In the laboratory, Mo0.01Ti0.99 (β, interdiffusion, for Mo, 1211 to 1521 K) shows an activation energy of diffusion of 24 kcal/mol.
In the laboratory, Cu (Fm-3m, fcc, for As) shows an activation energy of diffusion of 42 kcal/mol.
In the laboratory, Ag (for S, 873 to 1173 K) shows an activation energy of diffusion of 40 kcal/mol.
According to lab measurements, Fe (Im-3m, α (bcc), 0.8-2.5 wt% Ti, for Ti, 1348 to 1498 K) has an activation energy of diffusion of 59.2 kcal/mol.
In the laboratory, Au0.51Cd0.49 (Pm-3m, B2, for Au, 623 to 873 K) shows an activation energy of diffusion of 30 kcal/mol.
In the laboratory, Nb (self-diffusion, for Nb) shows an activation energy of diffusion of 95 kcal/mol.
According to lab measurements, Pb (fcc, 0.12 at% Ag, for Ag, 493 to 558 K) has an activation energy of diffusion of 15.2 kcal/mol.
According to lab measurements, Cd (for Cd) has an activation energy of diffusion of 18.6 kcal/mol.
According to lab measurements, Li (polycrystal, 92.5% purity, for In, 353 to 448 K) has an activation energy of diffusion of 15.87 kcal/mol.
In the laboratory, NiCr2O4 (spinel, for Ni) shows an activation energy of diffusion of 75 kcal/mol.
According to lab measurements, CdS (P63mc, wurtzite, for Cu, 723 to 1023 K) has an activation energy of diffusion of 17.6 kcal/mol.
According to lab measurements, Ti (polycrystal, beta, low-energy term of two-exponential fit, for V, 1173 to 1818 K) has an activation energy of diffusion of 32.2 kcal/mol.